Experimental results

ZnO (E1) | measured | zone-centre TO phonon 50.6 meV
AlP (300 K) | measured | zone-centre TO phonon 54.6 meV
InSb (F-43m, zinc blende, 300 K) | measured | zone-centre TO phonon 22.9 meV
AlP | measured | zone-centre TO phonon 54.3 meV
Si (zone-centre optical phonon, LO and TO degenerate) | measured | zone-centre TO phonon 62 meV
Ga0.3In0.7Sb (polycrystal, 300 K) | measured | zone-centre TO phonon 25.7 meV
KI | measured | zone-centre TO phonon 12.2 meV
Ga0.92Al0.08As (GaAs-like mode, 300 K) | measured | zone-centre TO phonon 33.11 meV
CuI (F-43m, zincblende, 4 K) | measured | zone-centre TO phonon 16.6 meV
InAs (4 K) | measured | zone-centre TO phonon 27.1 meV
AlN | measured | zone-centre TO phonon 82.9 meV
ZnSe (F-43m, zincblende, 300 K) | measured | zone-centre TO phonon 26.4 meV
AlP (F-43m, zincblende, 300 K) | measured | zone-centre TO phonon 54.62 meV
C (Fd-3m, diamond, triply degenerate Raman mode, types IIa and IIb) | measured | zone-centre TO phonon 165 meV
InAs0.25Sb0.75 (polycrystal, TO1 of two modes, 300 K) | measured | zone-centre TO phonon 26.8 meV
Ga0.5In0.5As (film, GaAs-like mode, 300 K) | measured | zone-centre TO phonon 31.7 meV
Ga0.5In0.5Sb (polycrystal, 300 K) | measured | zone-centre TO phonon 26.7 meV
GaAs0.25Sb0.75 (film, 77 K) | measured | zone-centre TO phonon 31 meV
Ga0.7In0.3As (film, InAs-like mode, 300 K) | measured | zone-centre TO phonon 28.5 meV
SnTe (Fm-3m, rock-salt, 4 K) | measured | zone-centre TO phonon 3.2 meV
C (Fd-3m, diamond, zone-centre optical phonon, from boron bound-exciton replica spacing, 100 K) | measured | zone-centre TO phonon 167 meV
Ga0.92Al0.08As (AlAs-like mode, 300 K) | measured | zone-centre TO phonon 44.15 meV
Ge (zone-centre Raman phonon, 300 K) | measured | zone-centre TO phonon 37.3 meV
HgTe (F-43m, zincblende, 4 K) | measured | zone-centre TO phonon 14.6 meV